Reported measurements

MgCl2(H2O)6 (C2/m, at 589 nm, bischofite, greatest principal value, 298 K) was studied experimentally, and its refractive index equals 1.5. Si (transparent region) was studied experimentally, and its refractive index equals 3.4. Fe3(PO4)2(OH)2(H2O)4 (P21/c, at 589 nm, whitmoreite, least principal value) was studied experimentally, and its refractive index equals 1.7. Cs2Th(NO3)6 (at 589 nm, least principal value) was studied experimentally, and its refractive index equals 1.6. CdTe (at 1000 nm, 293 K) was studied experimentally, and its refractive index equals 2.8. As measured, Al4(OH)8Si4O10 (Cc, at 589 nm, kaolinite, middle principal value) is found to have a refractive index of 1.6. Ge (at 546.1 nm) was studied experimentally, and its refractive index equals 5.3. As measured, Sm2(SO4)3(H2O)8 (monoclinic, single value listed) is found to have a refractive index of 1.5.